Values from experiment

By experiment, one obtains for Fe76P24 (amorphous) a density of 7.03 g/cm³.